Ti0.625Mo0.375 has a band gap of 0 eV. It is a metal.

TiRh has a band gap of 0 eV. It is a metal.